Reported measurements

Experiments find that WB (δ, tetragonal) has a density of 16 g/cm³. Experiments find that U (orthorhombic, theoretical density from unit cell, 298 K) has a density of 19 g/cm³. Experiment gives FeF3(H2O)3 a density of 2.3 g/cm³. Experiments find that YbBr3 (R-3, FeCl3 type) has a density of 5.1 g/cm³. Experiment gives Ni a density of 8.8 g/cm³. Experiment gives CsRh(SO4)2(H2O)12 a density of 2.2 g/cm³. Experiment gives CaSO4(H2O)2 (gypsum, average for natural mineral samples) a density of 2.4 g/cm³. Experiments find that Si3N4 (amorphous) has a density of 3.1 g/cm³. Experiments find that CaMnBe2Si5O13(OH)2(H2O)2 (Pca21, chiavennite, calculated from cell) has a density of 2.6 g/cm³. Experiment gives SrAl3(PO4)(SO4)(OH)6 (svanbergite) a density of 3.2 g/cm³. Experiments find that CdCO3 (R-3c, otavite, synthetic) has a density of 5 g/cm³. Experiment gives C (graphite (hexagonal)) a density of 2.3 g/cm³. Experiments find that In (I4/mmm, A6, 293 K) has a density of 7.3 g/cm³. Experiment gives Fe2O3 (given as specific gravity) a density of 5.1 g/cm³. Experiments find that LiBr(H2O) has a density of 2.5 g/cm³. Experiments find that SiC (ceramic, pressureless sintered, bulk density) has a density of 3.2 g/cm³. Experiment gives Dy (298 K) a density of 8.5 g/cm³. Experiments find that ReB2 (hexagonal, theoretical density from lattice) has a density of 13 g/cm³. Experiment gives MnAl2(PO4)2(OH)2(H2O)6 (kayrobertsonite, triclinic, calculated from X-ray cell, 298 K) a density of 2.4 g/cm³. Experiments find that ZnSe has a density of 5.2 g/cm³. Experiments find that Ag3SbS3 (pyrargyrite, specific gravity of mineral) has a density of 5.8 g/cm³. Experiment gives KV(SO4)2(H2O)12 (293 K) a density of 1.8 g/cm³. Experiment gives Ag (specific gravity) a density of 10 g/cm³. Experiment gives C (graphite, specific gravity of mineral) a density of 2.2 g/cm³.